Reported measurements

Experiment gives Fe0.861Mn0.139 (polycrystal, bcc, Fe with 1 Mn nearest neighbour, for Fe, 298 K) a hyperfine field of 30.7 T.

Experiment gives Fe (α, bcc, for Fe, 294 K) a hyperfine field of 33 T.